Experimental results

compound & method & Néel temperature [K] \\
\hline
SrFeO3 (Pm-3m, cubic perovskite, spiral order, near-stoichiometric oxygen) & experiment & 134 \\
TbIr2Si2 (P) & experiment & 13 \\
La0.5Ca0.5MnO3 (approximate, first-order with charge ordering, upper value of thermal hysteresis, in 1 T field) & experiment & 190 \\
MnTe (hexagonal layered cation lattice) & experiment & 307 \\
Er (P63/mmc, hcp) & experiment & 85 \\
Cr2O3 (crystal No. 2) & experiment & 307 \\
KMnF4(H2O) (canted antiferromagnet) & experiment & 8.3 \\
HoNiGe (Pnma, TiNiSi type) & experiment & 5 \\
LuFeO3 (orthorhombic perovskite) & experiment & 622 \\
CuFeCl4 & experiment & 22 \\
HoMnO3 (P63cm, hexagonal, Mn spin ordering) & experiment & 76 \\
ErCrO3 (Cr sublattice ordering) & experiment & 133 \\